Reported measurements

## Y1.3Ca0.9Eu0.16Er0.64Fe4.1Ge0.9O12 (film, garnet, LPE film on Gd3Ga5O12, nominal rare-earth content from melt)
Lab-measured results
saturation magnetisation: 0.0295 T

## Sm0.6Er0.4FeO3 (weak ferromagnetism of canted antiferromagnet, along easy axis, 298 K)
Lab-measured results
saturation magnetisation: 0.0083 T

## Fe2O3 (γ, 0 K)
Lab-measured results
saturation magnetisation: 0.465 T

## Fe4N (Pm-3m, γ', bulk)
Lab-measured results
saturation magnetisation: 1.759 T